compound, source, monoclinic angle β [°]
"KNiGa2(PO4)3(H2O)2 (monoclinic, 150 K)", measured, 107.68
NaCu2(OH)(H2O)(SO4)2 (natrochalcite), measured, 118.7
Ca2Sn(Al2Si6O18)(OH)2(H2O)2 (eakerite), measured, 101.3
TaON (ZrO2-type (monoclinic)), measured, 99.56
(H3AsO4)2(H2O), measured, 109.6
NH4CuCl3 (monoclinic), measured, 97.5
CoGe (mC16), measured, 101.1
NaTaGeO5 (sphene type), measured, 114.77
Cs2Sn3S11 (monoclinic), measured, 124.42
CaSb4O4(SO4)2(OH)2(H2O)2 (peretaite), measured, 95.98
"(NH4)3Dy(SO3)3(H2O) (β, subcell, superstructure quadruples b)", measured, 117.4
CdHo4S7 (Y5S7 type), measured, 105.6
"Y0.56Yb0.44NiO3 (powder, monoclinic perovskite, 295 K)", measured, 90.104
Ca3Al6Si18O48(H2O)16 (epistilbite), measured, 124.6
"Fe5C2 (χ, Mn5C2 type)", measured, 97.66
LiTlHPO3 (monoclinic), measured, 89.19
CaU2Si6O19(H2O)5 (haiweeite), measured, 108
Na3LiFeSbO6, measured, 108.47
LiAlSi2O6(H2O) (bikitaite), measured, 114.5
(NH4)2TeO2(OH)4, measured, 103.89
(NH4)2Mg(H2O)6(SO4)2 (boussingaultite), measured, 107.1
Ho5S7 (monoclinic), measured, 104.83
"AgSbS2 (α, monoclinic, low-temperature phase, below 380 C)", measured, 98.48
Ca2(In0.5Fe0.5)(PO4)(P2O7), measured, 99.95